Values from experiment

Q: What work function has been measured for W (approximate, surface-state dependent)?
A: 4.6 eV.

Q: What work function has been measured for Au (one particular crystal face)?
A: 5.5 eV.

Q: What work function has been measured for Ca24Al28O64 (C12A7 electride)?
A: 2.4 eV.

Task: give the experimental result for Rb (polycrystal, not well substantiated).
Answer: work function 2.2 eV

Task: give the experimental result for Cu (film, evaporated on cleaved Si in ultrahigh vacuum).
Answer: work function 4.5 eV

Q: What work function has been measured for Mo (Richardson plot value, not corrected for temperature dependence, 1300 to 2100 K)?
A: 4.4 eV.

Q: What work function has been measured for Ag (polycrystal, Richardson value with fitted prefactor)?
A: 4.6 eV.

Task: give the experimental result for Mg (mean of scattered literature measurements).
Answer: work function 3.5 eV

Task: give the experimental result for Pr2O3 (effective work function, 1700 K).
Answer: work function 3.5 eV

Task: give the experimental result for Ag (in vacuum, mean of scattered values).
Answer: work function 4.2 eV

Task: give the experimental result for CaB6 (thermionic emitter).
Answer: work function 2.9 eV

Q: What work function has been measured for K (polycrystal)?
A: 2.4 eV.

Task: give the experimental result for Ca12Al14O33 (C12A7 electride, electrons confined in the cages).
Answer: work function 2.4 eV

Task: give the experimental result for Si ((111) face, cleaved and annealed surface, p-type 200 ohm cm).
Answer: work function 4.6 eV

Task: give the experimental result for Ni (one particular crystal face).
Answer: work function 5.2 eV

Task: give the experimental result for CaB6 (cubic, effective thermionic (Richardson) work function).
Answer: work function 2.9 eV